Experimental results

Task: give the experimental result for CuTeCl (I41/amd, for Cu-Cl).
Answer: bond length 2.3 Å

Q: What bond length has been measured for Mn (Im-3m, δ, bcc (A2), for Mn-Mn, 1407 K)?
A: 2.7 Å.

Task: give the experimental result for Pd17Se15 (Pm-3m, palladseite, shortest Pd-Pd distance, for Pd-Pd).
Answer: bond length 2.8 Å

Q: What bond length has been measured for C (graphite, in-plane, within a graphite layer, for C-C)?
A: 1.4 Å.

Task: give the experimental result for Ag3P11 (Cm, monoclinic, mean, for P-P).
Answer: bond length 2.2 Å

Task: give the experimental result for PbAs2S4 (scleroclase, As(II) site, shortest, for As-S).
Answer: bond length 2.4 Å

Task: give the experimental result for ErGa4Ti2 (I4/mmm, powder, YbMo2Al4 type, for Er-Ga).
Answer: bond length 2.8 Å

Q: What bond length has been measured for Mn0.97Fe0.03CoSi (Pnma, powder, TiNiSi type, d1, one of two nearest Mn-Mn distances, for Mn-Mn, 298 K)?
A: 3.1 Å.

Q: What bond length has been measured for Y2O3 (powder, Eu3+-doped bulk material, average, for Y-O)?
A: 2.3 Å.

Task: give the experimental result for Be (P63/mmc, A3 (hcp), shorter of two near-neighbour distances, for Be-Be, 298 K).
Answer: bond length 2.2 Å

Task: give the experimental result for AuZn (Pm-3m, CsCl type, for Au-Zn).
Answer: bond length 2.8 Å

Q: What bond length has been measured for Fe0.5Cu0.5Cr2S4 (F-43m, powder, cation-ordered spinel, for Fe-S, 298 K)?
A: 2.3 Å.

Task: give the experimental result for Po (Pm-3m, α-Po, for Po-Po).
Answer: bond length 3.4 Å

Task: give the experimental result for IrHo3I3 (P21/m, for Ir-Ir, 293 K).
Answer: bond length 3.1 Å

Task: give the experimental result for CrO2 (P42/mnm, rutile, 4 longer bonds of CrO6 octahedron, for Cr-O).
Answer: bond length 1.9 Å

Task: give the experimental result for Rb (Im-3m, A2 (bcc), for Rb-Rb, 298 K).
Answer: bond length 4.9 Å

Q: What bond length has been measured for LiF (solid compared with melt, probably near melting point, for Li-F)?
A: 2.1 Å.

Task: give the experimental result for MnS2 (Pa-3, pyrite, natural hauerite, for S-S).
Answer: bond length 2.1 Å

Q: What bond length has been measured for U (α, shortest bonds, for U-U)?
A: 2.8 Å.

Q: What bond length has been measured for FeTiO3 (R-3, ilmenite, shorter of two octahedral distances, for Ti-O)?
A: 1.9 Å.

Q: What bond length has been measured for (As2O5)3(H2O)5 (octahedral As site, for As-O)?
A: 1.8 Å.

Task: give the experimental result for Mo2C (α, oP12, for Mo-Mo).
Answer: bond length 2.9 Å

Task: give the experimental result for CuBr (4-coordinated, for Cu-Br).
Answer: bond length 2.5 Å

Task: give the experimental result for NaAlSi2O6 (jadeite, mean of SiO4 tetrahedron, for Si-O).
Answer: bond length 1.6 Å